- Y2O3: density (experimental) 5 g/cm³
- Cr3B2 (288 K): density (experimental) 6.1 g/cm³
- FeZn13 (monoclinic): density (experimental) 7.2 g/cm³
- CaS5(CaS2O3)(Ca(OH)2)6(H2O)20 (P21/c, bazhenovite): density (experimental) 1.8 g/cm³
- WSe2: density (experimental) 9 g/cm³
- Fe3S4 (Fd-3m, greigite, spinel, approximate value): density (experimental) 4 g/cm³
- PbS (Fm-3m, galena, specific gravity): density (experimental) 7.5 g/cm³
- FeS2 (Pa-3, pyrite, specific gravity of natural mineral): density (experimental) 5 g/cm³
- KAl(SeO4)2(H2O)12 (alum): density (experimental) 2 g/cm³
- Eu3Fe5O12 (Ia-3d, garnet): density (experimental) 6.3 g/cm³
- Nb2O5 (P (η), tetragonal): density (experimental) 4.5 g/cm³
- NH4I (Fm-3m, β, NaCl type, 293 K): density (experimental) 2.5 g/cm³
- FeS2 (Pa-3, pyrite, specific gravity): density (experimental) 5 g/cm³
- Ba6Ta2O11: density (experimental) 6.9 g/cm³
- SiC (whiskers, >98% SiC): density (experimental) 3.2 g/cm³
- Pb4FeSb6S14 (jamesonite, natural mineral, specific gravity): density (experimental) 5.6 g/cm³
- Cr2Se3 (C2/m, M (monoclinic, I2/m)): density (experimental) 5.8 g/cm³
- CsCd4Ga5Te12 (calculated from X-ray cell): density (experimental) 5.6 g/cm³
- PaF4: density (experimental) 6.4 g/cm³
- EuSi2 (tetragonal crystals, 298 K): density (experimental) 5.5 g/cm³
- (UO2)2SiO4(H2O) (Fddd, soddyite, measured specific gravity): density (experimental) 4.7 g/cm³
- V3B4 (Immm, D7b, orthorhombic, calculated from the unit cell): density (experimental) 5.4 g/cm³
- Eu2O3 (Ia-3, C-type, cubic, theoretical (fully dense)): density (experimental) 7.3 g/cm³
- ZnMnFe3(OH)2(PO4)3(H2O)9 (Pbcm, schoonerite): density (experimental) 2.9 g/cm³
- NaCl (Fm-3m, rock salt, X-ray density, 300 K): density (experimental) 2.2 g/cm³
- LiTaO3 (congruent, 48.5% Li/(Li+Ta), bulk): density (experimental) 7.5 g/cm³
- Ir3Fe (Pm-3m, chengdeite, X-ray density): density (experimental) 19 g/cm³
- CuI (marshite, specific gravity of mineral): density (experimental) 5.7 g/cm³
- FeCO3 (R-3c, siderite): density (experimental) 3.9 g/cm³
- GdSi2: density (experimental) 6.4 g/cm³
- Sc (P63/mmc, close-packed hexagonal): density (experimental) 3 g/cm³
- PbCuAsS3 (Pmmn, seligmannite, calculated from measured cell): density (experimental) 5.5 g/cm³